Take the bandgap of La2O2SO4 to be approximately 5.3 eV.

BiLa is a metal (E_g = 0 eV).